Values from experiment

- ZnO (P63mc, film, wurtzite, direct, doped 1 at.% Ta, sputtered at 500 C, optical absorption): optical gap (experimental) 3.31 eV
- GdN (film, direct transitions at X, paramagnetic phase, optical transmittance, 298 K): optical gap (experimental) 1.3 eV
- NiO (approximate onset of strong absorption edge, optical absorption): optical gap (experimental) 4.0 eV
- Cu4SnS4 (film, film 1 um thick, optical absorption): optical gap (experimental) 1.21 eV